Cd₃P₂ is a semiconductor whose band gap is 0.55 eV.

With a band gap of 1.54 eV, Ga0.2In0.8P is a semiconductor.